Laboratory data

formula, source, reflectance [%]
"PbTe3Cl2 (at 400 nm, radhakrishnaite, R1, lower of the two polarised values)", experimental, 23.7
"Pb3Bi2S6 (at 405 nm, xilingolite, R2, higher of two polarised values)", experimental, 46.6
Pt (at 600 nm), experimental, 64.2
"Pb2As2S5 (P21/m, at 640 nm, dufrenoysite, R1, lower of two polarisations)", experimental, 32.3
"Al (at 10000 nm, polished, near-normal incidence)", experimental, 97
"Fe2O3 (R-3c, at 546 nm, hematite, along c)", experimental, 26.2
"FeTa2O6 (at 600 nm, tapiolite, mean over grains, unpolarised, in air, natural mineral)", experimental, 16.4
Pd (at 1200 nm), experimental, 78
"Fe (at 400 nm, polished surface, 293 K)", experimental, 53
"NiAs (at 546 nm, niccolite, approximate, in air, minimum over crystal orientations)", experimental, 47
"Zn (at 10000 nm, polished, near-normal incidence (5 deg), 298 K)", experimental, 95
"AgPbSbS3 (P21/c, at 580 nm, freieslebenite, R2, higher reflectance of anisotropic section)", experimental, 41.4